Q: What electron mass has been measured for Ge (band curvature mass, single valley, transverse, 298 K)?
A: 0.0815 m_e.

Q: What electron mass has been measured for HgTe (from low-temperature measurements)?
A: 0.031 m_e.

Q: What electron mass has been measured for TiS2 (P-3m1, 9e+20 carriers per cm³, C6 (CdI2 type), n-type, slightly Ti-rich, 298 K)?
A: 1.5 m_e.

Task: give the experimental result for InSb.
Answer: electron mass 0.012 m_e

Task: give the experimental result for InP (0 K).
Answer: electron mass 0.0808 m_e

Q: What electron mass has been measured for Mg2Si0.8Sn0.2 (1.7e+20 carriers per cm³, density-of-states, from Sommerfeld coefficient, Sb-doped (y = 0.01))?
A: 0.93 m_e.

Q: What electron mass has been measured for Ge (n-type, Faraday average of transverse and longitudinal masses)?
A: 0.135 m_e.

Task: give the experimental result for Pb0.94Mn0.06Te (2e+19 carriers per cm³, density-of-states, single parabolic band analysis, n-type, 298 K).
Answer: electron mass 0.45 m_e

Task: give the experimental result for Ga0.51In0.49P (300 K).
Answer: electron mass 0.088 m_e

Q: What electron mass has been measured for Ge (density-of-states, as used for carrier concentration)?
A: 0.55 m_e.

Task: give the experimental result for Pb0.99Ge0.01Te (film, rhombohedral, cyclotron mass, T valley, B parallel c, spin down-down transition, n-type, transverse, 2 K).
Answer: electron mass 0.016 m_e

Q: What electron mass has been measured for Ge (mean effective mass)?
A: 0.22 m_e.

Task: give the experimental result for Si (diamond structure, transverse).
Answer: electron mass 0.1905 m_e

Q: What electron mass has been measured for CdSb (orthorhombic, transverse)?
A: 0.16 m_e.

Q: What electron mass has been measured for InAs (band edge)?
A: 0.026 m_e.

Task: give the experimental result for AlAs (from low-temperature measurements, longitudinal).
Answer: electron mass 1.1 m_e

Task: give the experimental result for ZnS (F-43m, zincblende, polaron mass).
Answer: electron mass 0.221 m_e

Task: give the experimental result for Cd2PbO4 (amorphous).
Answer: electron mass 0.3 m_e

Q: What electron mass has been measured for CdS (average over x, y, z directions, 300 K)?
A: 0.21 m_e.

Q: What electron mass has been measured for GaSb (F-43m, zincblende, 300 K)?
A: 0.042 m_e.

Q: What electron mass has been measured for Cu2O (smallest effective mass)?
A: 0.99 m_e.

Q: What electron mass has been measured for CdS (apparent polaron cyclotron mass, H parallel c, photon energy 4.96 meV, in the basal plane, 19 to 38 K)?
A: 0.174 m_e.

Q: What electron mass has been measured for SiC (F-43m, 3C, transverse, 298 K)?
A: 0.25 m_e.

Task: give the experimental result for Ge.
Answer: electron mass 0.2 m_e

Q: What electron mass has been measured for InSb (n-type, 77 K)?
A: 0.0145 m_e.

Task: give the experimental result for CdS (cyclotron mass at 117 meV photon energy, B parallel to c, in the basal plane).
Answer: electron mass 0.162 m_e

Task: give the experimental result for ZnO (film, density-of-states, extrapolated to conduction-band minimum from undoped and Al-doped films).
Answer: electron mass 0.27 m_e

Task: give the experimental result for PbS (band edge, L valley, T <= 8 K, transverse).
Answer: electron mass 0.08 m_e

Task: give the experimental result for InSb.
Answer: electron mass 0.0155 m_e

Q: What electron mass has been measured for CdTe (F-43m, zincblende, 300 K)?
A: 0.1 m_e.

Task: give the experimental result for PbS (Fm-3m, rock salt, transverse, 77 K).
Answer: electron mass 0.1 m_e

Task: give the experimental result for Ce3S4 (298 K).
Answer: electron mass 2.8 m_e